Values from experiment

| composition | band gap [eV], measured |
|---|---|
| Cu2ZnSiSe4 (orthorhombic, wurtzite-derived) | 2.1 |
| AlP | 2.4 |
| C (Fd-3m, diamond) | 5.4 |
| ZnO (approximate) | 3.3 |
| LiTaO3 (R3c) | 4.7 |
| PbS (77 K) | 0.3 |
| CdS (zincblende, direct, approximate) | 2.4 |
| Al2O3 (α, direct) | 8.8 |